Reported measurements

formula & method & density [g/cm³] \\
\hline
Ge (300 K) & experiment & 5.3267 \\
Ca5(AsO3OH)2(AsO4)2(H2O)9 (P-1, ferrarisite, X-ray density) & experiment & 2.57 \\